Measured properties

- BaAlF5: melting point (lab-measured) 895 °C
- K (Im-3m, A2 (bcc)): melting point (lab-measured) 63.2 °C
- Ta0.8Mo0.2 (polycrystal, arc melted): melting point (lab-measured) 2880 °C
- KSr2Nb5O15 (tetragonal potassium tungsten bronze-type): melting point (lab-measured) 1470 °C